Measured properties

In the laboratory, Mg(NO3)2 (cubic) shows a unit cell of a = 7.477 Å.

According to lab measurements, Sr10(PO4)6F2 (P63/m, apatite) has a unit cell of c = 7.284 Å.

According to lab measurements, Na3MgB5O10 has a unit cell of a = 7.838 Å, b = 12.288 Å, c = 18.18 Å.

In the laboratory, SmAlO3 (perovskite, cubic or pseudocubic cell) shows a unit cell of a = 3.734 Å.

In the laboratory, Cu4Bi4S9 (Pnam setting) shows a unit cell of a = 31.68 Å, b = 11.66 Å, c = 3.97 Å.

According to lab measurements, LiBr (298 K) has a unit cell of a = 5.501 Å.

In the laboratory, Yb2WO2.85N2.09 (Fm-3m, powder, defect fluorite) shows a unit cell of a = 5.164 Å.

In the laboratory, UB2 (hexagonal) shows a unit cell of a = 3.131 Å, c = 3.987 Å.

According to lab measurements, FXeOSO2F has a unit cell of a = 9.88 Å, b = 10 Å, c = 10.13 Å.

According to lab measurements, BaTi0.9Zr0.1O3 (ceramic, cubic) has a unit cell of a = 4.031 Å.

According to lab measurements, Fe3Al2(SiO4)3 (almandine) has a unit cell of a = 11.526 Å.

In the laboratory, SrAl3(PO4)(SO4)(OH)6 (svanbergite, hexagonal setting) shows a unit cell of a = 6.96 Å.

In the laboratory, Li2MoO4 (Fd-3m, spinel, high-temperature phase, phenakite type under normal conditions) shows a unit cell of a = 8.434 Å.

In the laboratory, CaPd(CN)4(H2O)5 (orthorhombic cell) shows a unit cell of a = 17.33 Å, b = 19.29 Å, c = 6.84 Å.

According to lab measurements, Ta6Co16Si7 (Fm-3m, Th6Mn23 type (G phase)) has a unit cell of a = 11.222 Å.

In the laboratory, Cu3N (Pm-3m, anti-ReO3 type, 300 K) shows a unit cell of a = 3.819 Å.

According to lab measurements, NaNiF3 (perovskite) has a unit cell of a = 5.361 Å, b = 5.524 Å, c = 7.688 Å.

In the laboratory, Co2Al9 (monoclinic) shows a unit cell of a = 8.574 Å, b = 6.303 Å, c = 6.225 Å.

In the laboratory, Bi28Cr2O45 (tetragonal) shows a unit cell of a = 7.75 Å, c = 5.75 Å.

According to lab measurements, PdAl (Pm-3m, B2, phase stable above 700 C) has a unit cell of a = 3.03 Å.

According to lab measurements, Br (iodine type) has a unit cell of c = 8.74 Å.

According to lab measurements, Sr(Cd0.5U0.5)O3 (orthorhombic perovskite) has a unit cell of a = 6.03 Å, b = 8.42 Å, c = 5.91 Å.

According to lab measurements, (Na2O)(Al2O3)5.33 (R3m, β″-Al2O3) has a unit cell of a = 5.59 Å.

In the laboratory, Si (Fd-3m, diamond) shows a unit cell of a = 5.419 Å.

According to lab measurements, CaAl2(CO3)2(OH)4(H2O)3 (alumohydrocalcite) has a unit cell of a = 6.498 Å, b = 14.457 Å, c = 5.678 Å.

According to lab measurements, SeO2 (tetragonal) has a unit cell of a = 8.353 Å, c = 5.051 Å.

In the laboratory, (NH4)2Co2(SO4)3 (P213, langbeinite) shows a unit cell of a = 9.997 Å.

In the laboratory, Pb28As15S50Cl (tsugaruite) shows a unit cell of a = 8.077 Å, b = 15.177 Å, c = 38.129 Å.

According to lab measurements, H1.07Ti1.73O3.95(H2O)0.5 (powder, layered titanate) has a unit cell of a = 3.782 Å.

In the laboratory, SnCo2O4 (Fd-3m, polycrystal, inverse spinel) shows a unit cell of a = 8.64 Å.

In the laboratory, Ca3SiO5 (triclinic T III, pseudo-orthohexagonal axes, 1213 K) shows a unit cell of a = 24.633 Å, b = 14.29 Å, c = 25.412 Å.

In the laboratory, Ce3Fe27.4Ti1.6 (Nd3(Fe,Ti)29 type) shows a unit cell of a = 10.56 Å, b = 8.49 Å, c = 9.68 Å.